Q: What electron mobility has been measured for Sn (α, 300 K)?
A: 0.1 m²/(V s).

Task: give the experimental result for InSb (intrinsic, 300 K).
Answer: electron mobility 8 m²/(V s)

Q: What electron mobility has been measured for AlAs (F-43m, zincblende, 298 K)?
A: 0.03 m²/(V s).

Q: What electron mobility has been measured for Cd3As2 (I41cd, tetragonal, approximate value, 300 K)?
A: 1.5 m²/(V s).